{"formula": "(NH4)4Ce(SO4)4 (at 589 nm, least principal value)", "source": "experimental", "refractive index": 1.57}